composition	melting point (measured) [°C]
Na	96
Be (hexagonal)	1284
Fe(NO3)3(H2O)9 (monoclinic)	47
LiCl	612
Na2V6O16	548
CoBe	1500
Ac	1100
K0.51Na0.49Br (solid solution at melting minimum)	644
HfC (approximate value)	3900
K2Au2GeS4 (monoclinic, incongruent)	490
Bi1.15Pb0.85O2.57 (β)	630
LiBrO3 (orthorhombic)	260
PdP2 (congruent)	1150
GdB4	2650
V3B2	2060
TaI5 (orthorhombic)	496